Reported measurements

formula & method & density [g/cm³] \\
\hline
Au1.93La6Si2S14 (hexagonal, calculated from X-ray cell, 100 K) & experiment & 5.238 \\
C (P63/mmc, graphite, 298 K) & experiment & 2.26 \\
Ta2O5 (amorphous, film, ion beam sputtered, Spector coater) & experiment & 7.5 \\
C3.4Co3W10 (P63/mmc, powder, x, calculated from unit cell) & experiment & 16.413 \\
Mo2B (tetragonal) & experiment & 9.25 \\
Pb9Sb8S21 (semseyite, monoclinic, X-ray density) & experiment & 6.12 \\
Cu2S (chalcocite, monoclinic) & experiment & 5.8 \\
MgAl2(AsO4)2(OH)2(H2O)8 (maghrebite, triclinic, X-ray density from cell) & experiment & 2.46 \\
ZnVSe2O7 (monoclinic) & experiment & 4.131 \\
Fe3(PO4)2(H2O)8 (vivianite) & experiment & 2.64 \\
NiFe2O4 (trevorite, mineral specific gravity) & experiment & 5.1 \\
Ba6Ga2SnSe11 (monoclinic, X-ray density) & experiment & 5.221 \\
CuY3SnSe7 (hexagonal, calculated from X-ray cell) & experiment & 5.8564 \\
Cu4.7Ag3.3GeS6 (putzite, cubic, calculated from X-ray cell) & experiment & 5.788 \\
RuO4 (rhombic, 294 K) & experiment & 3.29 \\
KMgCl(SO4)(H2O)3 (C2/m, kainite) & experiment & 2.15 \\